Reported measurements

## RbH2PO4 (tetragonal, 298 K)
Experimental results
density: 2.8 g/cm³

## Rh2Se5
Experimental results
density: 7 g/cm³

## Co (α, 293 K)
Experimental results
density: 8.9 g/cm³

## TiO2
Experimental results
density: 4 g/cm³

## Sr3Ge2O4Se3 (trigonal)
Experimental results
density: 4.6 g/cm³

## TiO2 (P42/mnm, rutile, given as specific gravity, natural mineral)
Experimental results
density: 4.2 g/cm³

## NbCl4
Experimental results
density: 3.2 g/cm³

## Mn3Si (α)
Experimental results
density: 6.7 g/cm³